Values from experiment

Fe3(SO4)4(H2O)14 (roemerite, ferric site, 47% of Fe, for Fe) by measurement -> quadrupole splitting 0.37 mm/s